Reported measurements

compound, source, refractive index
"PbFCl (P4/nmm, at 425 nm, matlockite, along c)", lab-measured, 2.07
"CdTe (at 1400 nm, 300 K)", lab-measured, 2.7
"(NH4)4UF8 (at 589 nm, least principal value)", lab-measured, 1.454
"Ca5(PO4)3F (at 589 nm, fluorapatite, natural mineral, colorless, Sweden, in the basal plane)", lab-measured, 1.634
"NaNO3 (R-3c, at 397 nm, calcite type, in the basal plane, 290 K)", lab-measured, 1.626
"Mg2Al4Si5O18 (at 589 nm, cordierite, greatest principal value)", lab-measured, 1.525
"CaTiSiO5 (C2/c, at 589 nm, titanite, least principal value)", lab-measured, 1.8802
"Ca6Al2(SO4)3(OH)12(H2O)26 (P31c, at 589 nm, ettringite, natural, Scawt Hill, in the basal plane)", lab-measured, 1.466
"LaCl3 (at 350 nm, Ce-doped)", lab-measured, 1.9
"MgAl2O4 (at 4000 nm, spinel)", lab-measured, 1.63
"SiO2 (at 643.85 nm, quartz, in the basal plane, 293 K)", lab-measured, 1.5422
"FeMg2O2(BO3) (Pbam, at 589 nm, ludwigite, greatest principal value)", lab-measured, 1.985